Measured properties

NiWO4 (298 K) | experimental | formation enthalpy -1128 kJ/mol